Measured properties

By experiment, one obtains for Co a heat capacity of 26 J/(mol K).
Measurements on NiCr2O4 (298 K) yield a heat capacity of 149 J/(mol K).
Measurements on MgAl2O4 (spinel, 298 K) yield a heat capacity of 129 J/(mol K).
Measurements on Sr (Fm-3m, fcc, 293 K) yield a heat capacity of 27 J/(mol K).
By experiment, one obtains for SiO2 (amorphous, 298 K) a heat capacity of 45 J/(mol K).
By experiment, one obtains for Si3N4 (300 K) a heat capacity of 99 J/(mol K).
Measurements on Be3N2 (298 K) yield a heat capacity of 64 J/(mol K).
By experiment, one obtains for Th3N4 (298 K) a heat capacity of 156 J/(mol K).
By experiment, one obtains for TiN (99.5% TiN, 298.16 K) a heat capacity of 37 J/(mol K).
By experiment, one obtains for FeSO4 (Cmcm, 298.15 K) a heat capacity of 100 J/(mol K).
Measurements on Na3PO4 (298 K) yield a heat capacity of 150 J/(mol K).
By experiment, one obtains for Mg (298 K) a heat capacity of 26 J/(mol K).
Measurements on PbO (red) yield a heat capacity of 46 J/(mol K).
Measurements on Nb (mean over range, 273 to 373 K) yield a heat capacity of 24 J/(mol K).
By experiment, one obtains for AlN (298 K) a heat capacity of 32 J/(mol K).
Measurements on As2Se3 (amorphous) yield a heat capacity of 140 J/(mol K).
Measurements on Sn (white, mean over 0 to 100 C, 273 to 373 K) yield a heat capacity of 27 J/(mol K).
By experiment, one obtains for Sn (Fd-3m, grey tin, 298.15 K) a heat capacity of 26 J/(mol K).
Measurements on TaC0.81 (ordered carbon vacancies, 300 K) yield a heat capacity of 34 J/(mol K).
By experiment, one obtains for FeS (pyrrhotite-α, 298 K) a heat capacity of 51 J/(mol K).
By experiment, one obtains for Ti2O3 (298.15 K) a heat capacity of 96 J/(mol K).
By experiment, one obtains for Pr (hexagonal, 298 K) a heat capacity of 28 J/(mol K).
Measurements on Ti (commercially pure, grade 2, 298 K) yield a heat capacity of 25 J/(mol K).
Measurements on C (Fd-3m, diamond) yield a heat capacity of 6.6 J/(mol K).